Reported measurements

By experiment, one obtains for NiAs2 (pararammelsbergite, 298 K) a unit cell of b = 5.83 Å.
By experiment, one obtains for CePaO4 (Fm-3m, fluorite type) a unit cell of a = 5.46 Å.
By experiment, one obtains for ZrSiO4 (I41/amd, zircon) a unit cell of a = 6.61 Å, c = 5.98 Å.
Measurements on Pu2RhGa8 (P4/mmm, Ho2CoGa8 type) yield a unit cell of a = 4.32 Å, c = 11.14 Å.
Measurements on K3CrF6 (powder, tetragonal) yield a unit cell of a = 12.08 Å, c = 12.16 Å.
Measurements on Sr13Cd56.8Zn2.5 yield a unit cell of a = 15.89 Å, b = 15.94 Å, c = 27.75 Å.
Measurements on KCN (P213, cubic, pyrite-like) yield a unit cell of a = 6.55 Å.
By experiment, one obtains for Li3Rb2BP4O14 (orthorhombic) a unit cell of a = 23.9 Å, b = 14.13 Å, c = 7.08 Å.
By experiment, one obtains for CuAlSiSe4 (tetragonal) a unit cell of a = 5.6 Å, c = 10.86 Å.
Measurements on LaAlO3 (E2_1 (perovskite type), listed as cubic) yield a unit cell of a = 3.79 Å.
By experiment, one obtains for Cu2CdSiTe4 (I-42m, stannite, 300 K) a unit cell of a = 6.11 Å, c = 11.81 Å.
By experiment, one obtains for SmBa2Cu3O6.11 (P4/mmm, tetragonal, 10 K) a unit cell of a = 3.88 Å, c = 11.81 Å.
Measurements on Pb3Fe2MoO9 (cubic perovskite) yield a unit cell of a = 3.99 Å.
By experiment, one obtains for TiPo (P63/mmc, NiAs type, 298 K) a unit cell of a = 3.99 Å, c = 6.57 Å.
By experiment, one obtains for KSeH (B22) a unit cell of a = 5.15 Å, c = 10.24 Å.
Measurements on Pt3Te4 (Pt3Te4 type, monoclinic) yield a unit cell of a = 6.91 Å, b = 3.99 Å, c = 12.02 Å.